CaSO4(H2O)2 (gypsum, 0.1 kgf load) | measured | Knoop hardness 40 kgf/mm²
ZnS (polycrystal, standard CVD, 50 g load) | measured | Knoop hardness 250 kgf/mm²
Al2O3 (R-3c, α, 100 g load, approximate) | measured | Knoop hardness 2000 kgf/mm²
GaP (300 K) | measured | Knoop hardness 945 kgf/mm²
Si (1273 K) | measured | Knoop hardness 128 kgf/mm²
CaCO3 (calcite) | measured | Knoop hardness 85 kgf/mm²
SiO2 (amorphous, 200 g load) | measured | Knoop hardness 500 kgf/mm²
Al2O3 (R-3c, corundum, ruby (Cr-doped), Verneuil, indenter axis parallel to c, before thermal treatment, along c) | measured | Knoop hardness 2900 kgf/mm²
Al2O3 (monocrystalline abrasive grit, 100 g load) | measured | Knoop hardness 2276 kgf/mm²
SiO2 (amorphous, fused silica, Corning 7940) | measured | Knoop hardness 500 kgf/mm²
MnS (Fm-3m, (001) face, rocksalt, along [100]) | measured | Knoop hardness 164 kgf/mm²
WC (hexagonal, load 0.05 kgf) | measured | Knoop hardness 2350 kgf/mm²